CdAl2S4 (thiogallate) | experimental | unit cell a = 5.564 Å, c = 10.32 Å
Sr(Fe0.5Ta0.5)O3 (tetragonal) | experimental | unit cell a = 3.96 Å, c = 3.981 Å
Gd2O2SO4 (powder, orthorhombic) | experimental | unit cell c = 12.98 Å
LiF (Fm-3m, NaCl type, lithium-6 isotope) | experimental | unit cell a = 4.027 Å
V2C (hcp (L'3 type)) | experimental | unit cell a = 2.9 Å
Sr2Bi (I4/mmm, La2Sb type) | experimental | unit cell a = 5.01 Å, c = 17.68 Å
InBO3 (R-3c, G0_1 (calcite type)) | experimental | unit cell a = 4.78 Å, c = 15.49 Å
Ca3Cr2Si3O12 (uvarovite, synthetic end member) | experimental | unit cell a = 11.996 Å
MgO (powder, calcined from magnesium chloride at 900 C) | experimental | unit cell a = 4.211 Å
MnTiF6 (powder, VF3 type, hexagonal axes) | experimental | unit cell a = 5.42 Å
YNi2 (Fd-3m, MgCu2 type (C15)) | experimental | unit cell a = 7.188 Å
P4S7 | experimental | unit cell a = 8.87 Å, b = 17.35 Å, c = 6.83 Å